Measured properties

formula	saturation magnetisation (lab-measured) [T]
Fe (Im-3m, bcc)	2.2